Measured properties

Task: give the experimental result for Pd5As2 (orthorhombic unnamed mineral).
Answer: unit cell a = 11.261 Å, b = 3.857 Å, c = 11.346 Å